Experimental results

Measurements on NaK2Co(NO2)6 yield a refractive index of 1.73.
Measurements on CrPO4(H2O)6 yield a refractive index of 1.568.
Measurements on Cu (film, at 550 nm, wavelength approximate) yield a refractive index of 0.88.
Measurements on CaHPO4 (at 610 nm, monetite, triclinic, least principal value, 298 K) yield a refractive index of 1.588.
By experiment, one obtains for Ca3Si2O7 (Ima2, at 589 nm, kilchoanite, least principal value) a refractive index of 1.647.
Measurements on Cu(UO2)2(PO4)2(H2O)8 (at 589 nm, metatorbernite, along c) yield a refractive index of 1.625.
Measurements on Ca(Al2Si4O12)(H2O)4 (at 589 nm, laumontite, anisotropic crystal) yield a refractive index of 1.52.
By experiment, one obtains for PbCrO4 (P21/c, at 671 nm, crocoite, least principal value) a refractive index of 2.31.
Measurements on CoSO4(H2O)7 (at 589 nm, bieberite, artificial crystals, greatest principal value) yield a refractive index of 1.4885.
By experiment, one obtains for Na2HPO4(H2O)7 (at 535 nm, greatest principal value) a refractive index of 1.4552.
Measurements on KBr (at 2500 nm) yield a refractive index of 1.5.
By experiment, one obtains for Mn4Al2(Si2Al2)O10(OH)8 (at 589 nm, kellyite, middle principal value) a refractive index of 1.646.
By experiment, one obtains for Mg2B12O20(H2O)15 (at 589 nm, in the basal plane) a refractive index of 1.5081.
Measurements on FeCl2 (at 589 nm, lawrencite, rounded) yield a refractive index of 1.6.
By experiment, one obtains for BaF2 (at 5000 nm) a refractive index of 1.46.
Measurements on Pt(NH3)2(NO2)2Br(OH) (isomer with NH3 trans to NO2, least principal value) yield a refractive index of 1.756.